Laboratory data

Task: give the experimental result for Au (pure, annealed, 273 K).
Answer: resistivity 2.02 μΩ cm

Q: What resistivity has been measured for ZrB2 (probably sintered sample, 298 K)?
A: 9.7 μΩ cm.

Q: What resistivity has been measured for Sb (rhombohedral, 298 K)?
A: 41.7 μΩ cm.

Task: give the experimental result for Mn (α, weak maximum, antiferromagnetic state, 70 K).
Answer: resistivity 133 μΩ cm